Measured properties

## Fe2O3 (R-3c, hematite (α), for Fe-O, 298 K)
Lab-measured results
bond length: 2 Å

## Cs3GaAs2 (P21/c, terminal As, for Ga-As)
Lab-measured results
bond length: 2.3 Å

## Mo6S6Br2 (Chevrel phase, rhombohedral, intracluster, shorter of two distances, for Mo-Mo)
Lab-measured results
bond length: 2.7 Å

## As2Te3 (C2/m, As2Te3 type, monoclinic, shortest of several As-Te distances, for As-Te)
Lab-measured results
bond length: 2.7 Å

## K6LiFe23S26Cl (Pm-3m, djerfisherite, for K-Cl)
Lab-measured results
bond length: 3.1 Å

## CaO (for Ca-O)
Lab-measured results
bond length: 2.4 Å

## Li0.02K0.392Na0.588NbO3 (Amm2, ceramic, orthorhombic perovskite, shortest of three Nb-O distances; 0.5 wt% ZnO added, for Nb-O)
Lab-measured results
bond length: 1.8 Å

## SnTaS2 (P63/mmc, for Sn-S)
Lab-measured results
bond length: 2.8 Å

## NH4H2PO4 (for P-O, 298 K)
Lab-measured results
bond length: 1.5 Å

## SiO2 (low quartz (α), for Si-O, 298 K)
Lab-measured results
bond length: 1.6 Å

## TiO2 (rutile type, the four equal bonds of the octahedron, for Ti-O)
Lab-measured results
bond length: 1.9 Å

## MnSiN2 (Pna21, β-NaFeO2 type, mean of 4, for Si-N)
Lab-measured results
bond length: 1.8 Å

## BaMnO3 (P63/mmc, hexagonal, high-temperature, four-formula cell, shorter of two distances, for Mn-O)
Lab-measured results
bond length: 1.9 Å

## Al2SiO5 (andalusite, mean of five, M2 site, for Al-O)
Lab-measured results
bond length: 1.8 Å

## SnS2 (for Sn-S)
Lab-measured results
bond length: 2.5 Å

## HoPd3S4 (Pm-3n, powder, NaPt3O4 type, for Ho-S)
Lab-measured results
bond length: 2.9 Å

## Zn4Se(B6O12) (boralite, for Zn-Se)
Lab-measured results
bond length: 2.4 Å

## Co (Fm-3m, β, fcc, for Co-Co)
Lab-measured results
bond length: 2.5 Å

## Mn0.88CoSi (Pnma, powder, TiNiSi type, d2, one of two nearest Mn-Mn distances, for Mn-Mn, 298 K)
Lab-measured results
bond length: 3.1 Å

## AgBr (NaCl type, for Ag-Br)
Lab-measured results
bond length: 2.9 Å

## KLi2AlSi4O10F2 (1M mica, mean tetrahedral bond length, for Si-O)
Lab-measured results
bond length: 1.6 Å

## SiO2 (tridymite, for Si-O)
Lab-measured results
bond length: 1.6 Å

## Li2MnF5 (mean terminal Mn-F; bridging bonds longer, for Mn-F)
Lab-measured results
bond length: 1.8 Å

## RbBr (Fm-3m, NaCl type, for Rb-Br)
Lab-measured results
bond length: 3.4 Å